Measured properties

In the laboratory, MgB2 (hexagonal, 298 K) shows a density of 2.57 g/cm³. In the laboratory, Ca2B5SiO9(OH)5 (P21/c, howlite, specific gravity) shows a density of 2.58 g/cm³. In the laboratory, SiO2 (amorphous, Infrasil silica glass, 1473 K) shows a density of 2.206 g/cm³. According to lab measurements, SiO2 (tridymite, given as specific gravity) has a density of 2.26 g/cm³. According to lab measurements, CaFeSi2O6 (hedenbergite, from specific gravity) has a density of 3.56 g/cm³. According to lab measurements, BaMgSi (P4/nmm, anti-PbFCl type, from cell volume) has a density of 3.76 g/cm³. In the laboratory, Pb0.15Nb3S4 (hexagonal, calculated from lattice parameters) shows a density of 5.37 g/cm³. According to lab measurements, C (Fd-3m, diamond, theoretical density) has a density of 3.52 g/cm³. According to lab measurements, Ca2Al2Si3O10(OH)2 (Pma2, prehnite) has a density of 2.91 g/cm³. According to lab measurements, Al2SiO5 (sillimanite, natural fibrous gem) has a density of 3.25 g/cm³. In the laboratory, Al2O3 (theoretical full density) shows a density of 3.97 g/cm³. According to lab measurements, SnO2 (tetragonal) has a density of 7 g/cm³. According to lab measurements, Ca2VO4Cl (Pbcm, spodiosite, directly measured density) has a density of 3.06 g/cm³. According to lab measurements, LiFeO2 (cubic) has a density of 4.368 g/cm³. According to lab measurements, CaBPO5 (trigonal) has a density of 3.15 g/cm³. According to lab measurements, C (graphite, calculated from crystal structure dimensions) has a density of 2.27 g/cm³. According to lab measurements, CaF2 (natural) has a density of 3.18 g/cm³. In the laboratory, La2Pb3Sn3S12 (orthorhombic, calculated from lattice parameters) shows a density of 5.821 g/cm³. In the laboratory, Mn4Al2(CO3)(OH)12(H2O)3 (P6322, charmarite-2H, measured specific gravity) shows a density of 2.47 g/cm³. According to lab measurements, Nd2O3 (hexagonal, theoretical density) has a density of 7.28 g/cm³. In the laboratory, Pb8OCl6(As2O5)2 (P21/c, gebhardite, calculated from X-ray cell) shows a density of 6.07 g/cm³. In the laboratory, B (293 K) shows a density of 2.45 g/cm³. According to lab measurements, Al12(VO)2V6O35(H2O)30 (satpaevite) has a density of 2.4 g/cm³. In the laboratory, CaNi(AsO4)(OH) (P212121, nickelaustinite, calculated from X-ray cell; natural, contains some Cu, Zn, Fe, Mg, Co) shows a density of 4.27 g/cm³. In the laboratory, BeO (alpha, 300 K) shows a density of 3.03 g/cm³. According to lab measurements, Mg2Sn (300 K) has a density of 3.59 g/cm³. In the laboratory, PuF4 (monoclinic, 293 K) shows a density of 7 g/cm³. According to lab measurements, KHC2 (orthorhombic) has a density of 1.37 g/cm³. In the laboratory, As8S9 (P2/c, alacranite, directly measured) shows a density of 3.43 g/cm³. In the laboratory, Cs2CrO4 (orthorhombic) shows a density of 4.237 g/cm³. According to lab measurements, Ca3Al2Si3O12 (grossularite) has a density of 3.59 g/cm³. In the laboratory, SiO2 (β-quartz, 1000 K) shows a density of 2.533 g/cm³.